Measured properties

YBa2Cu3O6 (3D ordering) | experimental | Néel temperature 415 K
UCu4Al8 (I4/mmm, ThMn12 type) | experimental | Néel temperature 30 K
LaOFeAs (long-range spin-density-wave order, below structural distortion) | experimental | Néel temperature 137 K
CrN0.997 | experimental | Néel temperature 286 K
LaFeO3 (perovskite) | experimental | Néel temperature 738 K
YbPtSb | experimental | Néel temperature 0.34 K
YMnO3 (P63cm, hexagonal, approximate) | experimental | Néel temperature 70 K
Nd2B5 (monoclinic) | experimental | Néel temperature 32.7 K
HoMnO3 (hexagonal YMnO3 type) | experimental | Néel temperature 76 K
Fe2O3 (R-3c, α (hematite, corundum), canted antiferromagnetic order) | experimental | Néel temperature 950 K
Cr2O3 (α) | experimental | Néel temperature 308 K
Ba2Cu3O4Cl2 (Cu_A sublattice) | experimental | Néel temperature 330 K
Ce (P63/mmc, β (dhcp), ordering on cubic sites) | experimental | Néel temperature 12.45 K
UAs (first-order transition to type I structure) | experimental | Néel temperature 123.5 K
CeC2 (powder, CaC2 type) | experimental | Néel temperature 33 K
TbCo0.3Al1.7 | experimental | Néel temperature 26 K
LaMnO3 (A-type antiferromagnet, approximate) | experimental | Néel temperature 120 K
RbFeCl3 (P63/mmc, hexagonal) | experimental | Néel temperature 2.5 K
Ho | experimental | Néel temperature 131.5 K
KMn0.99Fe0.01F4 (canted antiferromagnet) | experimental | Néel temperature 5.5 K
K2IrCl6 (Fm-3m, antifluorite) | experimental | Néel temperature 3.05 K
MnO (face-centered cubic) | experimental | Néel temperature 122 K
Pr2NiB10 (Pbam) | experimental | Néel temperature 8 K
TmNi2B2C (I4/mmm, incommensurate modulated magnetic order) | experimental | Néel temperature 1.5 K
La2CuO4 | experimental | Néel temperature 290 K
TbMnO3 (Pnma, powder, orthorhombic perovskite, Tb moments only, short-range order, approximate, for Tb) | experimental | Néel temperature 7 K
FeF2 (P42/mnm, rutile) | experimental | Néel temperature 78.5 K
FeV2Se4 | experimental | Néel temperature 94.5 K
TbMnO3 (Pnma, orthorhombic perovskite, paramagnetic to antiferromagnetic; second transition to spiral order at lower temperature) | experimental | Néel temperature 41 K
Fe0.67Ti0.33OF (P42/mnm, rutile, approximate) | experimental | Néel temperature 80 K
Co2AlO4 (Fd-3m, spinel, Co2+Co3+AlO4) | experimental | Néel temperature 30 K
Fe0.5Rh0.5 (fcc, metastable, quenched) | experimental | Néel temperature 82 K